{"formula": "Fe (Im-3m, bcc, paramagnetic state, for W)", "source": "measured", "activation energy of diffusion [kJ/mol]": 246.2}
{"formula": "Fe0.977Ti0.023 (for Fe, 1273 to 1673 K)", "source": "measured", "activation energy of diffusion [kJ/mol]": 216.5}
{"formula": "TiO2 (P42/mnm, rutile, wet conditions, for O)", "source": "measured", "activation energy of diffusion [kJ/mol]": 258}
{"formula": "Ge (Fd-3m, diamond cubic, lattice self-diffusion, for Ge)", "source": "measured", "activation energy of diffusion [kJ/mol]": 287}
{"formula": "Zn (for Cu)", "source": "measured", "activation energy of diffusion [kJ/mol]": 125}
{"formula": "W (for Y, 1473 to 1873 K)", "source": "measured", "activation energy of diffusion [kJ/mol]": 285.1}
{"formula": "V0.015Zr0.985 (polycrystal, for Zr, 1166 to 1480 K)", "source": "measured", "activation energy of diffusion [kJ/mol]": 116.83}
{"formula": "Ce (γ, for Au, 823 to 973 K)", "source": "measured", "activation energy of diffusion [kJ/mol]": 62.3}
{"formula": "U0.11Zr0.89 (polycrystal, for U, 1173 to 1338 K)", "source": "measured", "activation energy of diffusion [kJ/mol]": 141.9}
{"formula": "Ti (alpha, for C, 873 to 1073 K)", "source": "measured", "activation energy of diffusion [kJ/mol]": 128}
{"formula": "Fe (Im-3m, α, for N)", "source": "measured", "activation energy of diffusion [kJ/mol]": 76.2}
{"formula": "CdTe (for Cu, 370 to 570 K)", "source": "measured", "activation energy of diffusion [kJ/mol]": 64.7}
{"formula": "LiF (for F, 1003 to 1103 K)", "source": "measured", "activation energy of diffusion [kJ/mol]": 289.3}
{"formula": "SiC (for C, 2123 to 2453 K)", "source": "measured", "activation energy of diffusion [kJ/mol]": 713.7}
{"formula": "Y (P63/mmc, α, hcp (A3), for Y, in the basal plane, 1173 to 1573 K)", "source": "measured", "activation energy of diffusion [kJ/mol]": 280.9}
{"formula": "Al0.962Li0.038 (α, effective diffusivity with trapping, 1 mass% Li, for H, 523 to 873 K)", "source": "measured", "activation energy of diffusion [kJ/mol]": 21}
{"formula": "Ti (β, for O, 1023 to 1623 K)", "source": "measured", "activation energy of diffusion [kJ/mol]": 138.2}
{"formula": "AgI (for Cu, 453 to 703 K)", "source": "measured", "activation energy of diffusion [kJ/mol]": 9.6}
{"formula": "Ni0.674Cr0.326 (for Ni, 1223 to 1573 K)", "source": "measured", "activation energy of diffusion [kJ/mol]": 236.1}
{"formula": "Au (Fm-3m, fcc, self-diffusion, for Au)", "source": "measured", "activation energy of diffusion [kJ/mol]": 165}
{"formula": "Cu0.996In0.004 (polycrystal, for Cu, 1005 to 1145 K)", "source": "measured", "activation energy of diffusion [kJ/mol]": 220}
{"formula": "Co0.25Ni0.75 (intrinsic diffusion in concentration gradient, for Co, 1263 to 1423 K)", "source": "measured", "activation energy of diffusion [kJ/mol]": 273}
{"formula": "Fe0.857Ni0.143 (γ, for Ni, 1425 to 1673 K)", "source": "measured", "activation energy of diffusion [kJ/mol]": 317}
{"formula": "Ti (α, chemical diffusion, for N, 1623 to 1973 K)", "source": "measured", "activation energy of diffusion [kJ/mol]": 238.8}
{"formula": "Ag (for Cd, 773 to 1173 K)", "source": "measured", "activation energy of diffusion [kJ/mol]": 174.9}
{"formula": "Pu (ε, chemical diffusion, 0.48-2.6 at% Ga, for Ga)", "source": "measured", "activation energy of diffusion [kJ/mol]": 55.3}
{"formula": "Ag0.65Au0.35 (for Au, 903 to 1283 K)", "source": "measured", "activation energy of diffusion [kJ/mol]": 195.4}
{"formula": "Ag (approximate literature value, volume self-diffusion, for Ag)", "source": "measured", "activation energy of diffusion [kJ/mol]": 190}
{"formula": "Ge (interstitial, for Li)", "source": "measured", "activation energy of diffusion [kJ/mol]": 44}
{"formula": "Ni0.53Sb0.47 (γ, for Ni, in the basal plane, 860 to 1373 K)", "source": "measured", "activation energy of diffusion [kJ/mol]": 163}
{"formula": "InP (for Ag, 800 to 1200 K)", "source": "measured", "activation energy of diffusion [kJ/mol]": 57}
{"formula": "Nb2O5 (for O, 1123 to 1473 K)", "source": "measured", "activation energy of diffusion [kJ/mol]": 206}